Measured properties

## HgTe (F-43m, zincblende)
Experimental results
static permittivity: 20

## Ca0.3Sr0.7(Y0.5Nb0.5)O3 (Pnma, ceramic, orthorhombic Pbnm, at microwave frequencies)
Experimental results
static permittivity: 26

## GaAs (at 100 GHz)
Experimental results
static permittivity: 12.91

## KH2PO4 (small-signal, along a, 298 K)
Experimental results
static permittivity: 42

## BaTi4O9 (at 10 GHz)
Experimental results
static permittivity: 37

## SiO2 (amorphous, fused silica, at 1 MHz, 293 K)
Experimental results
static permittivity: 3.75

## Ba60Zn19Nb38Zr3O180 (ceramic, at 7 GHz)
Experimental results
static permittivity: 42

## KH2PO4 (at 100 Hz-100 MHz, along c)
Experimental results
static permittivity: 21

## Ga0.1Al0.9PO4 (free, at 1 kHz, along a)
Experimental results
static permittivity: 6.18

## CaCO3 (aragonite, radio frequencies, natural mineral, along b)
Experimental results
static permittivity: 9.72

## CuO
Experimental results
static permittivity: 18

## Bi4Ti3O12
Experimental results
static permittivity: 140

## GaAs (at microwave frequencies)
Experimental results
static permittivity: 12.9

## Sr(Zn0.5W0.5)O3 (ceramic, microwave frequency)
Experimental results
static permittivity: 27.5

## La0.4Sr0.6Al0.4Ti0.6O3 (ceramic, at 9.5 GHz)
Experimental results
static permittivity: 42.1

## MgO (ceramic)
Experimental results
static permittivity: 8

## ZnTe (cubic, constant stress, 298 K)
Experimental results
static permittivity: 10.1

## Mg4Ta2O9 (ceramic, sintered at 1450 C)
Experimental results
static permittivity: 11.5

## BaSO4 (barite, at radio frequency, nine samples, along c)
Experimental results
static permittivity: 7.88

## Ba(Zr0.3Ti0.7)O3
Experimental results
static permittivity: 3350

## Ba5NdTi3Ta7O30 (ceramic, tungsten bronze, at 1 MHz, 298 K)
Experimental results
static permittivity: 160

## ZnS (polycrystal, CVD multispectral grade, low frequency)
Experimental results
static permittivity: 8.393

## ZnTe (zincblende)
Experimental results
static permittivity: 10.1

## Li3(Mg0.98Co0.02)2NbO6 (ceramic, microwave frequency, sintered at 1300 C)
Experimental results
static permittivity: 15.22